Measured properties

As measured, Fe0.702Al0.298 is found to have a resistivity of 167 μΩ cm.

As measured, Bi2Sr2CaCu2O8 (in the basal plane, 300 K) is found to have a resistivity of 130 μΩ cm.

As measured, Co (P63/mmc, polycrystal, hcp, 295 K) is found to have a resistivity of 5.8 μΩ cm.

CoSi2 (Fm-3m, CaF2 type, residual resistivity is 16% of this value, 273 K) was studied experimentally, and its resistivity equals 13.9 μΩ cm.

Cu0.4801Ni0.5199 (293 K) was studied experimentally, and its resistivity equals 50.05 μΩ cm.

As measured, MgZn2 (polycrystal, electrical conductivity, deformed sample, 313 K) is found to have a resistivity of 18.975 μΩ cm.

As measured, Zn (conductivity, ideal phonon-limited part, 300 K) is found to have a resistivity of 5.92 μΩ cm.

AuCu (atomically disordered) was studied experimentally, and its resistivity equals 14 μΩ cm.

As measured, Ni3Al (500 K) is found to have a resistivity of 44.75 μΩ cm.

C6Eu (stage-1 graphite intercalation compound, in the basal plane, 298 K) was studied experimentally, and its resistivity equals 50 μΩ cm.

As measured, W (1800 K) is found to have a resistivity of 50 μΩ cm.

Ho (P63/mmc, polycrystal, hcp, 1273 K) was studied experimentally, and its resistivity equals 195 μΩ cm.

As measured, Sr2ScCo0.5Fe0.5PO3 (298 K) is found to have a resistivity of 6000 μΩ cm.

As measured, Cu (conductivity, rod, 373 K) is found to have a resistivity of 2.31 μΩ cm.

As measured, Ag0.9494Pd0.0506 (400 K) is found to have a resistivity of 4.34 μΩ cm.

As measured, In (face-centred tetragonal, at 20-25 C, 298 K) is found to have a resistivity of 8 μΩ cm.

As measured, TiC (fcc) is found to have a resistivity of 52 μΩ cm.

Ag0.9872Sn0.0128 (293.75 K) was studied experimentally, and its resistivity equals 6.43 μΩ cm.

W (293 K) was studied experimentally, and its resistivity equals 5.48 μΩ cm.

Y (hcp, 298 K) was studied experimentally, and its resistivity equals 58.8 μΩ cm.

Cu3Au (ordered, phonon part only, 298 K) was studied experimentally, and its resistivity equals 2.9 μΩ cm.

Ru (P63/mmc, hcp, 273 K) was studied experimentally, and its resistivity equals 6.71 μΩ cm.

Al (ideally pure, 80 K) was studied experimentally, and its resistivity equals 0.25 μΩ cm.

As measured, Cu (Fm-3m, fcc, 298 K) is found to have a resistivity of 1.7 μΩ cm.

Bi (rhombohedral, 542 K) was studied experimentally, and its resistivity equals 267 μΩ cm.

Er (ideal, residual resistivity subtracted, 150 K) was studied experimentally, and its resistivity equals 52 μΩ cm.

As measured, Fe40Cr17Ni43 (normalized state, short-range ordered) is found to have a resistivity of 95.6 μΩ cm.

La (polycrystal, 293 K) was studied experimentally, and its resistivity equals 52.6 μΩ cm.

As measured, Ni (ideally pure element, intrinsic part, 295 K) is found to have a resistivity of 7.04 μΩ cm.

Fe3Si (Fm-3m, BiF3 type) was studied experimentally, and its resistivity equals 130 μΩ cm.

As measured, Os (hcp, 273 K) is found to have a resistivity of 8.12 μΩ cm.

Ag (printed as dc conductivity, 293 K) was studied experimentally, and its resistivity equals 1.63 μΩ cm.